Laboratory data

HgO (red hexagonal) | lab-measured | formation enthalpy -90 kJ/mol
UO2Cl2 (298.15 K) | lab-measured | formation enthalpy -1240 kJ/mol
Ti5Si3 (hexagonal) | lab-measured | formation enthalpy -579 kJ/mol
Ca2MgSi2O7 (akermanite, 298 K) | lab-measured | formation enthalpy -3870 kJ/mol
MgSiO3 (α1, 298 K) | lab-measured | formation enthalpy -1550 kJ/mol
FeF3 (298 K) | lab-measured | formation enthalpy -1040 kJ/mol
CuO (298 K) | lab-measured | formation enthalpy -161 kJ/mol
HgCl (calomel, 298 K) | lab-measured | formation enthalpy -132 kJ/mol
Pt0.3Ni0.7 (solid solution, from solid Pt and Ni, 298 K) | lab-measured | formation enthalpy -7.8 kJ/mol
LiF (298 K) | lab-measured | formation enthalpy -612 kJ/mol
Np2O5 (298.15 K) | lab-measured | formation enthalpy -2160 kJ/mol
AlO(OH) (diaspore, recommended value, 298 K) | lab-measured | formation enthalpy -1000 kJ/mol
Nd(NO3)3 (298 K) | lab-measured | formation enthalpy -1230 kJ/mol
Cu2S (298 K) | lab-measured | formation enthalpy -80 kJ/mol
TiO2 (298 K) | lab-measured | formation enthalpy -918 kJ/mol
CdS (hexagonal, 298 K) | lab-measured | formation enthalpy -149 kJ/mol